Laboratory data

Task: give the experimental result for Ba (polycrystal).
Answer: work function 2.7 eV